Values from experiment

Experiments find that SiO2 (amorphous, fused quartz, microwave, approximate) has a static permittivity of 3.78.
Experiments find that ZnS (wurtzite, unclamped, along c) has a static permittivity of 8.7.
Experiment gives Ge (473 K) a static permittivity of 17.6.
Experiment gives Ge (at 35 GHz) a static permittivity of 16.
Experiments find that Pb0.95Sr0.05(Zr0.52Ti0.44Ni0.04)O3 (ceramic, poled, eps33 at constant stress) has a static permittivity of 1000.
Experiments find that Al2O3 (sapphire, at 1 MHz, in the basal plane) has a static permittivity of 9.4.
Experiments find that SiO2 (bulk value at 1 kHz, 298 K) has a static permittivity of 4.
Experiment gives CdS (P63mc, wurtzite) a static permittivity of 9.1.
Experiments find that Ba3MgTa2O9 (ceramic, complex perovskite, microwave frequency, undoped, sintered 1640 C for 20 h) has a static permittivity of 24.
Experiment gives NH4H2PO4 (constant strain (clamped), along c) a static permittivity of 14.
Experiment gives Ba4Nd7.933Bi1.4Ti18O54 (ceramic, at microwave frequencies) a static permittivity of 93.68.
Experiment gives S (rhombic, at 1 kHz, along a, 298 K) a static permittivity of 3.8.